Values from experiment

compound	Vickers hardness (lab-measured) [kgf/mm²]
Gd (P63/mmc, (10-10) face, α, hcp)	23